Experimental results

compound	elastic constant C12 (lab-measured) [GPa]
Al (cubic, 298 K)	61
CdS (hexagonal)	49
NaMgF3 (perovskite, 298 K)	50
CsBr (adiabatic, 77 K)	10.19
Na (Im-3m, bcc, 299 K)	6.47
Ca	18
NaClO3 (293 K)	14.1
Mg	24.9